As measured, YNbO4 (M-fergusonite, I2) is found to have a unit cell of a = 5.293 Å, b = 10.943 Å, c = 5.065 Å.
As measured, Co (hcp, bulk) is found to have a unit cell of a = 2.507 Å.